Laboratory data

Researchers measured SiO2 (amorphous, mean index) and found that its refractive index is 1.46.